The accepted value for the gap of CrPS₄ (C2) is about 2.0 eV.

Ni0.3333TiS2 has no gap: it is a metal.